formula & method & electron mobility [cm²/(V s)] \\
\hline
Cu2O (Pn-3m, cuprite) & experiment & 250 \\
GaAs (6.2e+16 carriers per cm³, n-type, neutron transmutation doped, annealed at 800 C, Hall, 300 K) & experiment & 4190 \\
GaAs (F-43m, zincblende, intrinsic, drift, 300 K) & experiment & 8500 \\
CuInS2 (3e+16 carriers per cm³, n-type, annealed under minimum S or Se pressure) & experiment & 200 \\
FeTe2 (Pnnm, orthorhombic) & experiment & 1 \\
GaAs (2.3e+14 carriers per cm³, n-type, undoped, grown by liquid epitaxy, 300 K) & experiment & 5300 \\
GaAs (film, n-type, below 1e15 net donors per cm3, highest value obtained, vapor phase epitaxy, 300 K) & experiment & 8000 \\
SiC (6H, donor density 1e16 cm-3, in the basal plane, 300 K) & experiment & 400 \\
CdS (film, 1.9e+14 carriers per cm³, cubic, n-type, polycrystalline 150 nm film, annealed at 150 C, Hall, 298 K) & experiment & 74 \\
Bi2Te3 (hexagonal, 300 K) & experiment & 1300 \\
ZnO (n-type, melt-grown, peak mobility, Hall, 78 K) & experiment & 298 \\
In2O3 (undoped) & experiment & 160 \\